Measured properties

## Ag (film, at 220 nm, freshly evaporated mirror coating, normal incidence)
Lab-measured results
reflectance: 28 %

## PbS (Fm-3m, at 546 nm, galena)
Lab-measured results
reflectance: 42.9 %

## Ir (at 750 nm, specular)
Lab-measured results
reflectance: 78 %

## Ir (at 2000 nm)
Lab-measured results
reflectance: 86 %

## Sb (at 6000 nm, polished, near-normal incidence)
Lab-measured results
reflectance: 70 %

## Pb2Mn2Si2O9 (Pbcn, at 580 nm, kentrolite, R1, minimum reflectance direction)
Lab-measured results
reflectance: 12.8 %

## Zn (P63/mmc, at 500 nm, hcp)
Lab-measured results
reflectance: 74.7 %

## Cu6SnMoS8 (at 668 nm, hemusite)
Lab-measured results
reflectance: 23.4 %

## CuBiS2 (at 590 nm, emplectite, upper value of bireflectant pair, read from dispersion curve)
Lab-measured results
reflectance: 42.1 %

## Pt (at 188 nm)
Lab-measured results
reflectance: 35 %

## Au0.687Ag0.313 (at 470 nm, 800 fine)
Lab-measured results
reflectance: 56 %

## Fe5Si3 (P63/mcm, at 546 nm, xifengite)
Lab-measured results
reflectance: 44 %

## NiAsS (at 640 nm, gersdorffite, natural mineral, polished section)
Lab-measured results
reflectance: 46.2 %

## Pb5Sb4S11 (at 600 nm, boulangerite, mean over grains, unpolarised light, natural mineral)
Lab-measured results
reflectance: 38.3 %

## Be (at 11000 nm, normal incidence, 290 K)
Lab-measured results
reflectance: 92.2 %

## Cu (at 589.3 nm, derived from measured optical constants)
Lab-measured results
reflectance: 73 %

## Sb (at 400 nm, native mineral, in air, unpolarised, mean over measurements)
Lab-measured results
reflectance: 65 %

## Sb2Te3 (R-3m, at 580 nm, tellurantimony, R2, polished section, natural mineral)
Lab-measured results
reflectance: 64.8 %

## CdS (at 589 nm, greenockite)
Lab-measured results
reflectance: 17 %

## Si3N4 (amorphous, at 413.3 nm, noncrystalline)
Lab-measured results
reflectance: 12 %

## CuFe2S3 (Fm-3m, at 640 nm, isocubanite)
Lab-measured results
reflectance: 39.7 %

## Rh (at 10000 nm)
Lab-measured results
reflectance: 95.5 %

## Ag (at 450 nm, polished native silver, in air)
Lab-measured results
reflectance: 83 %

## Cu3AsS4 (at 540 nm, enargite, minimum)
Lab-measured results
reflectance: 25 %

## Cr (film, at 10000 nm)
Lab-measured results
reflectance: 94.3 %

## Ag (yellow light)
Lab-measured results
reflectance: 95.3 %

## Cr (at 10000 nm, 25 deg incidence, bright metal surface, 298 K)
Lab-measured results
reflectance: 93.5 %

## TiO2 (P42/mnm, at 589 nm, rutile)
Lab-measured results
reflectance: 19.8 %

## Pb14As6S23 (at 624 nm, jordanite, natural mineral, least principal value)
Lab-measured results
reflectance: 35.9 %

## Ni (at 10000 nm, polished, measured in air, 294 K)
Lab-measured results
reflectance: 96.5 %

## Ni3Bi2S2 (at 589 nm, parkerite, in air, polished section, maximum (Rg) vibration direction)
Lab-measured results
reflectance: 48.1 %

## Fe2TiO5 (pseudobrookite, visible light)
Lab-measured results
reflectance: 15 %